Experimental results

By experiment, one obtains for MgAl2O4 a melting point of 2160 °C.